Values from experiment

Researchers measured SbBr3 and found that its formation enthalpy is -264 kJ/mol.
Researchers measured BeO (α, 298 K) and found that its formation enthalpy is -609 kJ/mol.
When CdCu2 (P63/mmc, MgZn2 type (C14), 298 K) is measured, the formation enthalpy is -6.4 kJ/mol.
When LiNO3 (298 K) is measured, the formation enthalpy is -482 kJ/mol.
When NaAlSiO4 (nepheline, 298 K) is measured, the formation enthalpy is -2080 kJ/mol.
When CrB2 (hexagonal, 298 K) is measured, the formation enthalpy is -126 kJ/mol.
When FeS (alpha, 298 K) is measured, the formation enthalpy is -100 kJ/mol.
Researchers measured TlI (298 K) and found that its formation enthalpy is -124 kJ/mol.